Laboratory data

When NdFe3(BO3)4 (R32, easy-plane, k = (0,0,3/2)) is measured, the magnetic order is antiferromagnetic.
Researchers measured ErRh4B4 (below 0.93 K) and found that its magnetic order is ferromagnetic.
Researchers measured YbTiO3 (collinearity uncertain) and found that its magnetic order is ferrimagnetic.
Researchers measured CaSrFe1.5Mn0.5O5 (Gy-type to Gx-type) and found that its magnetic order is antiferromagnetic.
When La0.6Sr0.4FeO3 (R-3c, rhombohedral, oxygen-deficient, quenched in CO/CO2) is measured, the magnetic order is antiferromagnetic.
Researchers measured BaFe2As2 (spin-density wave, orthorhombic below the transition) and found that its magnetic order is antiferromagnetic.
When CrF2 (distorted rutile) is measured, the magnetic order is antiferromagnetic.
Researchers measured Fe (film, nanocrystalline evaporated film) and found that its magnetic order is ferromagnetic.